Cd (291 K) by measurement -> resistivity 7.2 μΩ cm
Ni (residual resistivity subtracted, 150 K) by measurement -> resistivity 2.2 μΩ cm
WSi2 (tetragonal) by measurement -> resistivity 13 μΩ cm
Cu3Sn by measurement -> resistivity 8.9 μΩ cm
Cu (ideally pure element, intrinsic part, 200 K) by measurement -> resistivity 1.1 μΩ cm
Pa (α-Pa, 293 K) by measurement -> resistivity 18 μΩ cm
TiN (given as conductivity) by measurement -> resistivity 25 μΩ cm
Na (273 K) by measurement -> resistivity 4.3 μΩ cm
Ag0.990Pd0.010 (99 wt% Ag, 100 K) by measurement -> resistivity 0.84 μΩ cm
Ti (789 K) by measurement -> resistivity 137 μΩ cm
V (ideal part, residual resistivity excluded, 273 K) by measurement -> resistivity 18 μΩ cm
Pt0.552Rh0.448 (polycrystal, annealed wire, 77 K) by measurement -> resistivity 13 μΩ cm
TlMo6O17 (along c, 300 K) by measurement -> resistivity 50000 μΩ cm
Ta (residual resistivity subtracted, 150 K) by measurement -> resistivity 6.1 μΩ cm
In (77 K) by measurement -> resistivity 1.8 μΩ cm
YBa2Cu3O7 (film, in the basal plane, 300 K) by measurement -> resistivity 200 μΩ cm
Pu (298 K) by measurement -> resistivity 140 μΩ cm
Pr (electrical conductivity, 298 K) by measurement -> resistivity 67 μΩ cm
Bi (rhombohedral, 298 K) by measurement -> resistivity 117 μΩ cm
Cu (annealed, 99.95% Cu, 473 K) by measurement -> resistivity 3 μΩ cm
Co2Ge (hexagonal) by measurement -> resistivity 250 μΩ cm
C (graphite, along a, 298 K) by measurement -> resistivity 40 μΩ cm
Au0.85Ni0.15 (95 wt% Au, 5 wt% Ni contact alloy, average value, 293 K) by measurement -> resistivity 14 μΩ cm
Pt0.823Ru0.177 (formula converted from nominal weight percent) by measurement -> resistivity 43 μΩ cm
Ga (pure sample, 273 K) by measurement -> resistivity 14 μΩ cm
Al (99.9995%, annealed, RRR about 5000, 293 K) by measurement -> resistivity 2.6 μΩ cm
WSi2 (I4/mmm, MoSi2-type, C11b) by measurement -> resistivity 12 μΩ cm
TiB2 (P6/mmm, ceramic, >95% dense, 1573 K) by measurement -> resistivity 68 μΩ cm
Be (800 K) by measurement -> resistivity 20 μΩ cm
Ag0.397Pd0.603 (40 wt% Ag, 300 K) by measurement -> resistivity 42 μΩ cm
Ag0.597Pd0.403 (40 wt% Pd, 298 K) by measurement -> resistivity 22 μΩ cm
Re (P63/mmc, polycrystal, hcp, 295 K) by measurement -> resistivity 19 μΩ cm